Experimental results

According to lab measurements, B (beta-tetragonal) has a unit cell of a = 10.12 Å.
In the laboratory, Fe0.9Rh0.1 (Im-3m, bcc, slowly cooled from 1000 C) shows a unit cell of a = 2.9 Å.
According to lab measurements, Pb2Sb2S5 (monoclinic) has a unit cell of a = 16.16 Å.
According to lab measurements, Mg12Nd (I4/mmm, Mn12Th type) has a unit cell of c = 5.95 Å.
According to lab measurements, GeSn0.5Pb1.5SeS3 (cubic high-temperature Pb2GeS4 type) has a unit cell of a = 14.14 Å.
According to lab measurements, FeOOH (δ, disordered CdI2 type, hexagonal) has a unit cell of a = 2.95 Å, c = 4.53 Å.
According to lab measurements, Sr (fcc) has a unit cell of a = 6.09 Å.
According to lab measurements, RhTe2 (Pa-3, C2) has a unit cell of a = 6.44 Å.
According to lab measurements, CaCu3Ti4O12 (Im-3, ceramic) has a unit cell of a = 7.39 Å.
In the laboratory, CaTiO3 (orthorhombic phase II, 298 K) shows a unit cell of a = 5.37 Å, b = 7.64 Å, c = 5.44 Å.
According to lab measurements, Ti2AlN (film, monocrystalline (001) film on MgO(111)) has a unit cell of c = 13.6 Å.
According to lab measurements, Na3PO4 has a unit cell of a = 10.75 Å, c = 6.82 Å.
According to lab measurements, Ca10.5(P0.4V0.6O4)7 (R3c, powder, whitlockite-type) has a unit cell of a = 10.63 Å, c = 37.61 Å.
According to lab measurements, GaAs (unstrained) has a unit cell of a = 5.65 Å.
In the laboratory, YNbTiO6 (priorite, synthetic, Pbnm setting) shows a unit cell of a = 5.18 Å, b = 10.96 Å, c = 7.41 Å.
According to lab measurements, ErMnO3 (orthorhombic perovskite (high-pressure phase), quenched from high pressure) has a unit cell of a = 5.24 Å, b = 5.82 Å, c = 7.33 Å.
In the laboratory, KInP2S7 shows a unit cell of a = 8.75 Å, b = 9.97 Å, c = 6.32 Å.
In the laboratory, BaNi2(VO4)2 (R-3) shows a unit cell of c = 22.3 Å.
According to lab measurements, CaO (Fm-3m, rock-salt, 298 K) has a unit cell of a = 4.81 Å.
According to lab measurements, PrScO3 (orthorhombic, Pnma setting) has a unit cell of a = 5.78 Å, b = 8.03 Å, c = 5.61 Å.
According to lab measurements, Ge0.96Mn0.04 (powder) has a unit cell of a = 5.65 Å.
In the laboratory, Mg0.25Mn0.75Fe2O4 (Fd-3m, spinel, quenched from 1273 K) shows a unit cell of a = 8.48 Å.
According to lab measurements, Y2Ba5Cu7O15 (oxygen content 15-δ) has a unit cell of a = 3.83 Å, b = 3.85 Å, c = 28.68 Å.
In the laboratory, BiSeCl (orthorhombic, Pnam setting) shows a unit cell of a = 8.08 Å, b = 9.3 Å, c = 4.22 Å.